Task: give the experimental result for Ne (solid, exciton absorption spectrum).
Answer: band gap 21.42 eV

Task: give the experimental result for Ga0.5In0.5As.
Answer: band gap 0.81 eV